Measured properties

compound & method & magnetic order \\
\hline
ZrZn2 (weak itinerant) & experiment & ferromagnetic \\
Ce0.9La0.1Ru2Si2 (I4/mmm, ThCr2Si2 type, incommensurate spin-density wave) & experiment & antiferromagnetic \\
YBaMn2O5.5 (Ibam, canted moment) & experiment & antiferromagnetic \\
Fe (Fm-3m, fcc (γ, austenite), retained to low temperature as coherent precipitates in copper) & experiment & antiferromagnetic \\
Cr (itinerant, spin density wave) & experiment & antiferromagnetic \\
NH4NiF3 (6H hexagonal perovskite) & experiment & ferrimagnetic \\
FeCo3N (γ'-Fe4N type, disordered metal sites) & experiment & ferromagnetic \\
Gd0.80Y0.20 (polycrystal, easy cone of about 70 deg opening below Tc) & experiment & ferromagnetic \\